Reported measurements

formula	melting point (measured) [°C]
Cs4PbI6 (incongruent)	468
Ca2SiO4 (α)	2150
Xe (fcc)	-112
Li3PO4 (orthorhombic)	1200
CaFe2O4 (V2CaO4 type, incongruent)	1240
Mn2SiO4 (Pnma, tephroite)	1350
Si4H10	-84
Cs3O	165
GdI3	926
Ni3Sn4	794
CdSO4 (anhydrous)	1000
Cr2O3	2400
Ag0.497Pd0.503 (melting point or solidus)	1340
CaCl2(H2O)6	30
In2O3 (Ia-3, cubic bixbyite)	1950
Na3AlF6	1020